Measured properties

| formula | unit cell, measured |
|---|---|
| (Sn0.43Bi0.57Se)1.164VSe2 (film, misfit layer, VSe2 sublattice) | a = 3.475 Å |
| Eu2PdSi3 (powder, AlB2-like subcell; true a is doubled) | a = 4.16 Å |
| LiGaS2 | b = 7.872 Å |
| Ru (P63/mmc, hcp) | a = 2.686 Å, c = 4.272 Å |